Values from experiment

Measurements on TmSe0.45Te0.55 yield a band gap of 0.12 eV.

By experiment, one obtains for Si (indirect, 298 K) a band gap of 1.12 eV.

By experiment, one obtains for GaAs (F-43m, zincblende, conduction minimum Γ1, 0 K) a band gap of 1.53 eV.

Measurements on Ba2Bi3Nb2O11Cl (Sillén-Aurivillius perovskite (n = 2)) yield a band gap of 2.6 eV.

Measurements on AlP (300 K) yield a band gap of 2.45 eV.

Measurements on Zn3As2 (approximate) yield a band gap of 1.0 eV.

By experiment, one obtains for Cu2.67Ba6Bi0.35Sn4S16 (cubic) a band gap of 2.2 eV.

Measurements on CuLa3GeS7 (hexagonal, approximate value) yield a band gap of 2.57 eV.

By experiment, one obtains for ZnO (bulk) a band gap of 3.37 eV.

Measurements on PbSe (Fm-3m, rock salt, direct, bulk) yield a band gap of 0.26 eV.

Measurements on CuGa3S5 (powder, chalcopyrite-type) yield a band gap of 2.4 eV.

Measurements on Na0.5Pb1.75GeSe4 (cubic) yield a band gap of 1.6 eV.

By experiment, one obtains for K4Nb6O17 (layered) a band gap of 3.3 eV.

By experiment, one obtains for C (amorphous, film, tetrahedral amorphous carbon (ta-C), approximate, 80% sp3 content) a band gap of 2.5 eV.

By experiment, one obtains for Ga0.8Al0.2Sb (at direct-indirect crossover composition) a band gap of 0.96 eV.

Measurements on Cu2ZnSn(S0.03Se0.97)4 (film, Cu-poor Zn-rich film, Cu/(Zn+Sn)=0.8, Zn/Sn=1.22) yield a band gap of 1.04 eV.